Reported measurements

## Bi (lattice part, along c, 300 K)
Measured results
thermal conductivity: 2 W/(m K)

## C (film, graphene, suspended, 4 layers, in the basal plane, 298 K)
Measured results
thermal conductivity: 1200 W/(m K)

## ZrSiO4 (I41/amd, ceramic, zircon, 0% porosity, 373 K)
Measured results
thermal conductivity: 6.1 W/(m K)

## Sc (P63/mmc, polycrystal, hcp, recommended average, 1400 K)
Measured results
thermal conductivity: 19 W/(m K)

## CaMg(CO3)2 (dolomite, average of literature measurements, mostly 20-35 C, 298 K)
Measured results
thermal conductivity: 5.1 W/(m K)

## TiN (typical recommended value, 773 K)
Measured results
thermal conductivity: 25 W/(m K)

## C (monolayer, graphene, single layer, exfoliated, on SiO2 substrate, in the basal plane)
Measured results
thermal conductivity: 579 W/(m K)

## BeO (ceramic, 99.5% BeO, 323 K)
Measured results
thermal conductivity: 270 W/(m K)

## ZnO (ceramic, corrected to zero porosity, 1073 K)
Measured results
thermal conductivity: 5.5 W/(m K)

## Zr (298 K)
Measured results
thermal conductivity: 20 W/(m K)

## Pd (Fm-3m, fcc, 293 K)
Measured results
thermal conductivity: 70 W/(m K)

## ThO2 (polycrystal, hot pressed, 366.5 K)
Measured results
thermal conductivity: 13 W/(m K)

## Y2.7Yb0.3Ga5O12 (Ia-3d, garnet, 10 at% Yb-doped)
Measured results
thermal conductivity: 3.5 W/(m K)

## W (77 K)
Measured results
thermal conductivity: 264 W/(m K)

## Fe (polycrystal, Armco iron, commercial purity, 273 K)
Measured results
thermal conductivity: 71 W/(m K)

## BeO (ceramic, purity >99.5%)
Measured results
thermal conductivity: 255 W/(m K)

## CeTe2 (300 K)
Measured results
thermal conductivity: 1.2 W/(m K)

## CrN (973 K)
Measured results
thermal conductivity: 4.8 W/(m K)

## TiO2 (P42/mnm, rutile, in the basal plane, 50 K)
Measured results
thermal conductivity: 45 W/(m K)

## Cu0.1TiS2 (lattice part, in-plane direction of sample, in the basal plane, 800 K)
Measured results
thermal conductivity: 0.8 W/(m K)

## ZrC (Fm-3m, NaCl type (B1), 2273 K)
Measured results
thermal conductivity: 43 W/(m K)

## Tm (in the basal plane, 80 K)
Measured results
thermal conductivity: 10 W/(m K)

## Si3N4 (ceramic, hot isostatically pressed, 4 wt% yttria additive, 298 K)
Measured results
thermal conductivity: 38 W/(m K)

## Zn (commercial purity)
Measured results
thermal conductivity: 107 W/(m K)

## CoF2 (rod axis 26 deg from c-axis, 80 K)
Measured results
thermal conductivity: 25 W/(m K)

## Al2O3 (ceramic, 99% alumina)
Measured results
thermal conductivity: 25 W/(m K)

## Ge0.95Mn0.05Te (2e+21 carriers per cm³, lattice part, broad maximum between 70 and 100 K, 70 to 100 K)
Measured results
thermal conductivity: 2 W/(m K)

## Sr5(PO4)3F (undoped)
Measured results
thermal conductivity: 2 W/(m K)

## HfB2 (ceramic, hot pressed, 95% dense, 298 K)
Measured results
thermal conductivity: 72 W/(m K)

## Ni3Al (Pm-3m, L1_2, smoothed values, 1000 K)
Measured results
thermal conductivity: 36 W/(m K)

## Y3Al5O12 (500 K)
Measured results
thermal conductivity: 9.2 W/(m K)

## ZrO2 (ceramic, 1273 K)
Measured results
thermal conductivity: 2 W/(m K)